CrMn3 (tP30) by measurement -> unit cell a = 8.88 Å
Cu2MnIn (Fm-3m, Cu2MnAl type) by measurement -> unit cell a = 6.187 Å
BPO4 (tetragonal, grown by chemical transport) by measurement -> unit cell a = 4.34 Å, c = 6.65 Å
KI (cubic) by measurement -> unit cell a = 7.066 Å
VSi2 (P6222, C40) by measurement -> unit cell a = 4.58 Å, c = 6.37 Å
SiP2O7 (K6_1 type) by measurement -> unit cell a = 7.48 Å
Ca3Cu5Si9O26 (liebauite) by measurement -> unit cell a = 10.16 Å, b = 10.001 Å, c = 19.973 Å
Li2B2(O2)2(OH)4 by measurement -> unit cell a = 7.04 Å, b = 7.88 Å, c = 5.085 Å
KInTe2 (I4/mcm) by measurement -> unit cell a = 8.52 Å, c = 7.39 Å
In2S3 (Fd-3m, β, cubic spinel) by measurement -> unit cell a = 10.76 Å
V2O3 (monoclinic, antiferromagnetic insulating phase) by measurement -> unit cell a = 7.255 Å, b = 5.002 Å, c = 5.548 Å
Pr (Im-3m, β, bcc, high-temperature phase, stable above 1094 K) by measurement -> unit cell a = 4.13 Å
Rh3Th7 (P63mc, D102) by measurement -> unit cell a = 10.031 Å, c = 6.287 Å
PtTe2 (P-3m1, powder, Cd(OH)2 type, 293 K) by measurement -> unit cell a = 4.026 Å, c = 5.221 Å
Mg38.5Al61.5 (Fd-3m, β, 673 K) by measurement -> unit cell a = 28.242 Å
BN (hexagonal, graphite type, 298 K) by measurement -> unit cell a = 2.51 Å, c = 6.69 Å
Fe4N (γ', 293 K) by measurement -> unit cell a = 3.797 Å
NaAlSi3O8 (low-temperature triclinic albite, natural sample) by measurement -> unit cell a = 8.135 Å
ScVSe2O8 (β, P21/c setting) by measurement -> unit cell a = 6.59 Å, b = 15.91 Å, c = 6.637 Å
Tb3Fe5O12 (Ia-3d, garnet, 298 K) by measurement -> unit cell a = 12.436 Å
GdCo3 (rhombohedral) by measurement -> unit cell a = 5.039 Å, c = 24.522 Å
Sc3InN (cubic) by measurement -> unit cell a = 4.448 Å
Ni0.7Cu0.3Al (Pm-3m, polycrystal, B2 (CsCl type), melt-spun ribbon) by measurement -> unit cell a = 2.901 Å
K2MnF6 (P63mc, hexagonal) by measurement -> unit cell c = 9.35 Å